KCl (315 K) | experimental | thermal conductivity 0.062 W/(cm K)
Al2O3 (R-3c, corundum, approximate value) | experimental | thermal conductivity 0.35 W/(cm K)
Ag (Fm-3m, fcc, 298 K) | experimental | thermal conductivity 4.27 W/(cm K)
In0.76Ga0.24As0.55P0.45 (300 K) | experimental | thermal conductivity 0.036 W/(cm K)
Zn (273 K) | experimental | thermal conductivity 1.17 W/(cm K)
Sc2O3 (cubic, 713 K) | experimental | thermal conductivity 0.042 W/(cm K)
C (Fd-3m, polycrystal, diamond, CVD plate, perpendicular to plate, isotopically enriched, 0.055% 13C, 298 K) | experimental | thermal conductivity 26 W/(cm K)
C (diamond, 500 K) | experimental | thermal conductivity 11.2 W/(cm K)
InSb (undoped, 298 K) | experimental | thermal conductivity 0.162 W/(cm K)
Cu (purity at least 99.9%, 300 K) | experimental | thermal conductivity 3.98 W/(cm K)
BeO (1000 K) | experimental | thermal conductivity 0.49 W/(cm K)
Fe (500 K) | experimental | thermal conductivity 0.62 W/(cm K)
Zn (hexagonal) | experimental | thermal conductivity 1.12 W/(cm K)
Al2O3 (R-3c, ceramic, corundum, 99.9% pure, 1-6 um grains, 293 K) | experimental | thermal conductivity 0.39 W/(cm K)
Ca (provisional value, 298.2 K) | experimental | thermal conductivity 2.01 W/(cm K)
C (Fd-3m, diamond, type IIa, approximate, 500 K) | experimental | thermal conductivity 11 W/(cm K)